Measurements on Y (Y 3d5/2, for Y) yield a core-level binding energy of 156 eV.

By experiment, one obtains for Ge (3d5/2, for Ge) a core-level binding energy of 29.1 eV.